formula, source, pressure derivative of the bulk modulus
AgCl (295 K), measured, 6.9
"Mg2SiO4 (wadsleyite (β), adiabatic, 298 K)", measured, 4.3
"ThSb (8-coordinate, high-pressure phase)", measured, 5.1
"Os (P63/mmc, hcp)", measured, 4